Researchers measured (NH4)2SO4 (mascagnite (arcanite type), 298 K) and found that its unit cell is a = 7.782 Å, b = 5.993 Å, c = 10.636 Å. Researchers measured YIr4B4 (P42/n, NdCo4B4 type) and found that its unit cell is a = 7.547 Å, c = 3.98 Å.